Values from experiment

formula	size of the conduction band offset (measured) [eV]
Ge (n-Ge/p-GaAs heterojunction, with GaAs, GaAs's edge is higher, 296 K)	0.19
InAs (between Gamma valleys, on InAs substrate, with AlSb, AlSb's edge is higher)	2.1